Reported measurements

## (Fe0.30Ni0.70)75P16B6Al3 (amorphous)
Experimental results
spin-wave stiffness: 42 meV Å²